formula	unit cell (experimental)
Ca2Fe5Si8O22(OH)2 (ferrotremolite, 298 K)	a = 9.97 Å, b = 18.34 Å, c = 5.3 Å